Laboratory data

| composition | bulk modulus [GPa], experimental |
|---|---|
| ThSb (6-coordinated) | 84 |